When BaAl2Si2O8 (C2/c, celsian) is measured, the linear thermal expansion coefficient is 4 10⁻⁶/K.